Experimental results

According to lab measurements, AgCl (Fm-3m, rock salt, 295 K) has a heat capacity of 51 J/(mol K).
According to lab measurements, Al2O3 (ceramic, α, 99.5% alumina, commercial sintered ceramic, 298 K) has a heat capacity of 86 J/(mol K).
According to lab measurements, Y3Al5O12 (garnet) has a heat capacity of 360 J/(mol K).
According to lab measurements, MgF2 (tetragonal) has a heat capacity of 65 J/(mol K).
According to lab measurements, SiO2 (298 K) has a heat capacity of 45 J/(mol K).
In the laboratory, Re2O7 shows a heat capacity of 166 J/(mol K).
In the laboratory, ThO2 (293 K) shows a heat capacity of 60 J/(mol K).
According to lab measurements, Gd (hexagonal) has a heat capacity of 37 J/(mol K).
According to lab measurements, SiO2 (amorphous, fused silica, Corning 7957) has a heat capacity of 45 J/(mol K).
According to lab measurements, SiO2 (amorphous, flame fused quartz (Type II)) has a heat capacity of 46 J/(mol K).
In the laboratory, Pd (Fm-3m, fcc (A1), 298 K) shows a heat capacity of 26 J/(mol K).
According to lab measurements, PbSO4 (orthorhombic, 298 K) has a heat capacity of 103 J/(mol K).
According to lab measurements, TiC (ceramic, cubic, 293 K) has a heat capacity of 33 J/(mol K).
In the laboratory, SiO2 (quartz, 298 K) shows a heat capacity of 49 J/(mol K).
According to lab measurements, SiO2 (α-quartz, 298 K) has a heat capacity of 44 J/(mol K).
According to lab measurements, CuI (298 K) has a heat capacity of 54 J/(mol K).
According to lab measurements, Sb2S3 has a heat capacity of 129 J/(mol K).
In the laboratory, U4O9 (296.88 K) shows a heat capacity of 293 J/(mol K).
In the laboratory, NiCO3 (298.15 K) shows a heat capacity of 86 J/(mol K).
According to lab measurements, PbBr2 (Pnma, 298 K) has a heat capacity of 80 J/(mol K).
According to lab measurements, ScN (298.15 K) has a heat capacity of 37 J/(mol K).
In the laboratory, CuSO4 (298 K) shows a heat capacity of 99 J/(mol K).
According to lab measurements, SnO2 (cassiterite, 290 to 320 K) has a heat capacity of 56 J/(mol K).
In the laboratory, NbC0.83 (ordered carbon vacancies, 300 K) shows a heat capacity of 34 J/(mol K).
According to lab measurements, PbS (298 K) has a heat capacity of 49 J/(mol K).
In the laboratory, Mn (α, 298 K) shows a heat capacity of 26 J/(mol K).
In the laboratory, Ir (298 K) shows a heat capacity of 25 J/(mol K).
According to lab measurements, K (288 K) has a heat capacity of 27 J/(mol K).
According to lab measurements, Pt (mean value from 0 C) has a heat capacity of 26 J/(mol K).
According to lab measurements, Li (Im-3m, β (bcc, A2), 298.15 K) has a heat capacity of 25 J/(mol K).
In the laboratory, Y2(SO4)3(H2O)8 (298 K) shows a heat capacity of 577 J/(mol K).
In the laboratory, UO2 (Fm-3m, fluorite, 296 K) shows a heat capacity of 64 J/(mol K).